Experimental results

Cu (commercially pure, C11000, 644 K) | experimental | Young's modulus 94.5 GPa